Experimental results

formula, source, activation energy of diffusion [meV]
"Ti2NiH3.1 (Fd-3m, E93, for H)", lab-measured, 380
"Pd (Fm-3m, fcc, dilute tritium, for T)", lab-measured, 186